Laboratory data

composition & method & melting point [°C] \\
\hline
SO2 & experiment & -77.5 \\
Se6S2 & experiment & 122 \\
ZnS & experiment & 1700 \\
BiCl3 (mean of a reported range) & experiment & 231 \\
LiBH4 & experiment & 268 \\
SrBeF4 (α, stoichiometric) & experiment & 954 \\
NaGaGe3O8 (feldspar) & experiment & 952 \\
Ba(OH)2(H2O)8 (hydrate loses water, 8 to 0) & experiment & 72 \\
InTe (I4/mcm, tetragonal) & experiment & 696 \\
KNO3 (R-3m, β, trigonal) & experiment & 337 \\
TaCr2 (incipient melting) & experiment & 2015 \\
Co(ClO4)2(H2O)6 (in sealed tube) & experiment & 191 \\